Experimental results

formula, source, density [g/cm³]
"MgAl2O4 (Fd-3m, spinel, calculated from X-ray cell)", lab-measured, 3.6